NiS (P63/mmc, NiAs type, approximate, low-temperature phase below 260 K, for Ni) by measurement -> ordered moment 1.7 μB
CePt3Si (P4mm, tetragonal P4mm, for Ce, along [100]) by measurement -> ordered moment 0.16 μB
NiTiO3 (R-3, ilmenite, for Ni) by measurement -> ordered moment 2.2 μB
Eu (Im-3m, bcc, for Eu) by measurement -> ordered moment 5.9 μB